Laboratory data

FeS2 (Debye fit near T/theta = 0.3, calorimetric) by measurement -> Debye temperature 630 K
C (Fd-3m, diamond, from low-temperature T^3 heat capacity, calorimetric) by measurement -> Debye temperature 2200 K
Ba (Im-3m, bcc, low-temperature value) by measurement -> Debye temperature 110 K
InSb (F-43m, zincblende, referred to 0 K, elastic, 0 K) by measurement -> Debye temperature 208 K
SrPt2Sb2 (polycrystal, calorimetric) by measurement -> Debye temperature 183 K
RbBr (Fm-3m, NaCl structure, from elastic constants, zero pressure, elastic) by measurement -> Debye temperature 128.5 K
CsIn(SO4)2(H2O)12 (counted per ion, not per atom, elastic) by measurement -> Debye temperature 127 K
In (elastic, 0 K) by measurement -> Debye temperature 111 K
K (value at absolute zero) by measurement -> Debye temperature 89.4 K
Cr (bcc) by measurement -> Debye temperature 424 K
Ir (Fm-3m, fcc) by measurement -> Debye temperature 420 K
MoC0.5B0.5 (orthorhombic, computed per mole of metal atoms, not per mole of all atoms, calorimetric) by measurement -> Debye temperature 536 K